Values from experiment

In the laboratory, GaBr3 shows a melting point of 124.5 °C. In the laboratory, CdIn2Te4 (tetragonal, incongruent) shows a melting point of 785 °C. In the laboratory, Cu2Te (β) shows a melting point of 1111 °C. According to lab measurements, NaNO3 has a melting point of 312 °C. In the laboratory, CaBr2(H2O)6 (congruent) shows a melting point of 34 °C. According to lab measurements, MgO (periclase) has a melting point of 2840 °C. In the laboratory, V2O3 shows a melting point of 2000 °C. According to lab measurements, K3Na3Al2F12 has a melting point of 948 °C. According to lab measurements, Cs2CdI4 (congruent) has a melting point of 425 °C. According to lab measurements, AgInGeSe4 (incongruent) has a melting point of 617 °C. In the laboratory, As (α (grey, metallic), under 36 atm; sublimes at 1 atm) shows a melting point of 818 °C. According to lab measurements, K2NiF4 (incongruent) has a melting point of 930 °C.